Reported measurements

Researchers measured ZnInF5(H2O)7 (P-1, triclinic, for In-O) and found that its bond length is 2.15 Å.
Researchers measured LiCl (for Li-Cl) and found that its bond length is 2.566 Å.
When ScS (Fm-3m, rocksalt, vacancies at Sc and S sites, for Sc-S) is measured, the bond length is 2.6 Å.
When NbCl4 (within Nb pairs, for Nb-Nb) is measured, the bond length is 3.06 Å.
When BaCl2(H2O)2 (water molecule 1, H-bond O...Cl 3.131 A, for O-H) is measured, the bond length is 0.974 Å.
Researchers measured NSSbF6 (Pbca, for Sb-F, 293 K) and found that its bond length is 1.88 Å.
When Bi (for Bi-Bi, 298 K) is measured, the bond length is 3.09 Å.
Researchers measured ZrS2 (CdX2 type (layered), for Zr-S) and found that its bond length is 2.56 Å.
When GeO2 (P42/mnm, rutile, four shorter bonds of six, for Ge-O) is measured, the bond length is 1.87 Å.
Researchers measured Mg3Al2Si3O12 (Ia-3d, garnet, tetrahedral Z site, for Si-O) and found that its bond length is 1.635 Å.
Researchers measured P (white, for P-P) and found that its bond length is 2.21 Å.
Researchers measured Mg28Ge10O48 (Pbam, Ge(3)-O(6), tetrahedral Ge, for Ge-O) and found that its bond length is 1.762 Å.
When Bi2Ni3Se2 (C2/m, Bi2Ni3S2 type (parkerite), shortest, for Ni-Se) is measured, the bond length is 2.31 Å.
When VO2 (P21/c, M1 (monoclinic MoO2 type), shortest of six V-O distances, for V-O) is measured, the bond length is 1.76 Å.
When UAl8Cu4 (I4/mmm, CeMn4Al8 type, for Cu-Al) is measured, the bond length is 2.549 Å.
Researchers measured GaSb (F-43m, zincblende, for Ga-Sb) and found that its bond length is 2.65 Å.
When HgWO4 (shortest of distorted octahedron, for W-O) is measured, the bond length is 1.733 Å.
Researchers measured Ca2MgSi2O7 (P-421m, melilite, mean of 8 distances, for Ca-O) and found that its bond length is 2.577 Å.
When Cd (for Cd-Cd) is measured, the bond length is 2.97 Å.
When NH4Cl (Fm-3m, NaCl type, ammonium centre to Cl, 6-coordination, phase above 184 C, for NH4-Cl) is measured, the bond length is 3.27 Å.
Researchers measured GdCo2 (Laves phase, for Gd-Co) and found that its bond length is 3.01 Å.
When Na6MnCl8 (Fm-3m, powder, Mg6MnO8 type, Na-Cl(1), for Na-Cl, 300 K) is measured, the bond length is 2.8069 Å.
Researchers measured Eu3O4 (Eu2SrO4 type, shortest, Eu2+ site, for Eu-O) and found that its bond length is 2.638 Å.
When (NH4)2MnF5 (Pnma, short bonds of elongated octahedron, for Mn-F) is measured, the bond length is 1.84 Å.
Researchers measured K2NaFeF6 (Fm-3m, powder, elpasolite, for Na-F) and found that its bond length is 2.252 Å.
When CaMg(CO3)2 (R-3, dolomite, for Ca-O) is measured, the bond length is 2.3802 Å.
Researchers measured Mg28Ge10O48 (Pbam, Ge(3)-O(4), tetrahedral Ge, for Ge-O) and found that its bond length is 1.721 Å.
Researchers measured CaCO3 (Pnma, aragonite, shortest of nine Ca-O distances, for Ca-O) and found that its bond length is 2.419 Å.
When BaCdO2 (shortest Cd-O, two of five, for Cd-O) is measured, the bond length is 2.23 Å.
Researchers measured AlN (P63mc, wurtzite, longer of two bond types, for Al-N) and found that its bond length is 1.917 Å.
Researchers measured LiMnO2 (Pmmn, orthorhombic, shorter 4 of 6 bonds, Jahn-Teller distorted, for Mn-O) and found that its bond length is 1.89 Å.
Researchers measured MgSO4(H2O)4 (water H2O(3), second H, for O-H) and found that its bond length is 0.989 Å.